composition & method & thermal conductivity [W/(m K)] \\
\hline
Si (bulk) & experiment & 150 \\
C (Fd-3m, diamond, type II, approximate, 298 K) & experiment & 2400 \\
Sb2Te3 (film, p-type polycrystalline co-evaporated film, Te-rich by EDX) & experiment & 1.8 \\
Dy (300 K) & experiment & 10.7 \\
Cr (293 K) & experiment & 91.4 \\
SiO2 (amorphous, film, 30 nm thick sputtered film, approximate) & experiment & 0.8 \\
Ni (at 0 or 20 °C) & experiment & 84 \\
Al2O3 (ceramic, 373 K) & experiment & 26.5 \\
Mo (commercially pure, 298 K) & experiment & 142 \\
Fe (288 K) & experiment & 79.33 \\
Re (200 K) & experiment & 51 \\
BaTiO3 (ceramic, 3.4% porosity, 800 K) & experiment & 2.1 \\
MgAl2O4 (373 K) & experiment & 15.1 \\
Si3N4 (β, along a) & experiment & 69 \\
K (273 K) & experiment & 96.2 \\
B4C (ceramic, rhombohedral, 293 K) & experiment & 28 \\